Some typical values of the band gap are 2.3 eV for PbFe12O19, 0 eV for Ca4Al2O6Fe2As2, 0 eV for YFe2SiC, 0 eV for UFe2Ge2, 0 eV for CaCsFe4As4 and 0 eV for CaKFe4As4.